Reported measurements

Cu was studied experimentally, and its linear thermal expansion coefficient equals 16.98 10⁻⁶/K. As measured, Se (hexagonal, average over crystal axes, 400 K) is found to have a linear thermal expansion coefficient of 40.5 10⁻⁶/K. As measured, SrB2Si2O8 (powder, pekovite, along a, 1173 K) is found to have a linear thermal expansion coefficient of 10.6 10⁻⁶/K. GaN (P63mc, wurtzite, bulk, along a, 700 to 750 K) was studied experimentally, and its linear thermal expansion coefficient equals 6.2 10⁻⁶/K. AsS10 (amorphous) was studied experimentally, and its linear thermal expansion coefficient equals 72 10⁻⁶/K. As measured, Ge (optical grade) is found to have a linear thermal expansion coefficient of 5.7 10⁻⁶/K. As measured, H2O (ice) is found to have a linear thermal expansion coefficient of 56 10⁻⁶/K. As measured, SiO2 (amorphous, fused silica, 273 K) is found to have a linear thermal expansion coefficient of 0.3 10⁻⁶/K.